Values from experiment

formula & method & heat capacity [cal/(mol K)] \\
\hline
AlOCl (298 K) & experiment & 13.6 \\
Cr (298 K) & experiment & 5.24 \\
K3Fe(CN)6 (298 K) & experiment & 75.65 \\
Ti (298 K) & experiment & 6 \\
K2S2O3 (293 to 373 K) & experiment & 37 \\
RbCN (298 K) & experiment & 16.2 \\
CeO2 (298 K) & experiment & 14.709 \\
NaNH2 (298 K) & experiment & 15.31 \\
CaAl2SiO6 (Ca-Al-pyroxene, 298 K) & experiment & 39.59 \\
HgI2 (α, constant value given for 298-403 K, 298 K) & experiment & 18.5 \\
ZrSiO4 (298 K) & experiment & 23.41 \\
Ni (298.15 K) & experiment & 6.21 \\
ZrO2 (298 K) & experiment & 13.42 \\
PbTe (298 K) & experiment & 12.08 \\
Na2MoO4 (SOL-A, 298 K) & experiment & 35.557 \\
CdCl2 (298 K) & experiment & 17.9 \\